Values from experiment

NaCl (rock salt, d line (F, C), 293 K) was studied experimentally, and its Abbe number equals 43.2.
As measured, SiO2 (quartz, in the basal plane, 293 K) is found to have a Abbe number of 70.
SiO2 (amorphous, fused quartz) was studied experimentally, and its Abbe number equals 67.6.
As measured, SiO2 (amorphous, fused quartz) is found to have a Abbe number of 67.8.
CsBr (297 K) was studied experimentally, and its Abbe number equals 34.1.
CaCO3 (R-3c, calcite, in the basal plane) was studied experimentally, and its Abbe number equals 49.2.
Al2O3 (sapphire, along c) was studied experimentally, and its Abbe number equals 73.1.
As measured, Mn(PO3)2 (amorphous, glass, e-line Abbe number) is found to have a Abbe number of 61.